{"formula": "SiC (ceramic, pressed and sintered, 300 K)", "source": "measured", "thermal conductivity [W/(m K)]": 31}
{"formula": "TiC (cubic)", "source": "measured", "thermal conductivity [W/(m K)]": 36.4}
{"formula": "SiC (ceramic, 293 K)", "source": "measured", "thermal conductivity [W/(m K)]": 146}
{"formula": "TiO2 (rutile, along c, 298 K)", "source": "measured", "thermal conductivity [W/(m K)]": 9.67}
{"formula": "Ti2AlC0.5N0.5 (lattice part, Wiedemann-Franz electronic part subtracted, 298 K)", "source": "measured", "thermal conductivity [W/(m K)]": 12.4}
{"formula": "Cr2AlC (211 MAX phase, 298 K)", "source": "measured", "thermal conductivity [W/(m K)]": 14.5}
{"formula": "InP", "source": "measured", "thermal conductivity [W/(m K)]": 69}
{"formula": "NH4H2PO4 (along c, 339 K)", "source": "measured", "thermal conductivity [W/(m K)]": 0.71}
{"formula": "H2 (solid, parahydrogen, at triple point, 13.803 K)", "source": "measured", "thermal conductivity [W/(m K)]": 0.9}
{"formula": "AlN (film, sputtered film 560-640 nm thick, 1.1 at% oxygen impurity, through-thickness, from diffusivity with bulk density and heat capacity, 298 K)", "source": "measured", "thermal conductivity [W/(m K)]": 28}
{"formula": "ZnSe (polycrystal, 327 K)", "source": "measured", "thermal conductivity [W/(m K)]": 13}
{"formula": "BeO (ceramic, 3-7% porosity, 1273 K)", "source": "measured", "thermal conductivity [W/(m K)]": 19}